compound & method & density [g/cm³] \\
\hline
ReO3 & experiment & 7.43 \\
AgCl (300 K) & experiment & 5.585 \\
K2SiF6 (Fm-3m, I1_1 type) & experiment & 2.66 \\
CdNd2Se4 (I-43d, Th3P4 type) & experiment & 6.68 \\
Mo2C (β, L'3) & experiment & 9.18 \\
CsPrGeS4 (orthorhombic, calculated from X-ray cell) & experiment & 3.984 \\
SbTaO4 (stibiotantalite) & experiment & 7.53 \\
Ag3AsS3 (C2/c, xanthoconite) & experiment & 5.54 \\
CuTm5Pb3Se11 (orthorhombic) & experiment & 7.696 \\
NaNO2 (given as specific gravity) & experiment & 2.168 \\
Mg3Al2(SiO4)3 (Ia-3d, pyrope, synthetic) & experiment & 3.56 \\
CuSO4(H2O)5 (P-1, chalcanthite, calculated from X-ray cell) & experiment & 2.282 \\
Cr3B4 (theoretical density) & experiment & 5.76 \\
CuS (P63/mmc, covellite, from specific gravity of mineral) & experiment & 4.7 \\
CaAl2Si6O16(H2O)5 (epistilbite, approximate, natural mineral) & experiment & 2.25 \\
Ca3(PO4)2 (298 K) & experiment & 3.1 \\
Al (specific gravity relative to water at 4 C) & experiment & 2.7 \\
Pu (γ, orthorhombic, 508 K) & experiment & 17.14 \\
C (diamond, bort variety) & experiment & 3.5 \\
C (graphite, whisker) & experiment & 2.21 \\
LaF3 (335 K) & experiment & 5.93 \\
SiO2 (low quartz (trigonal; β-quartz in source)) & experiment & 2.65 \\
(NH4)2SO4 (given as specific gravity) & experiment & 1.77 \\
PuF6 & experiment & 5.081 \\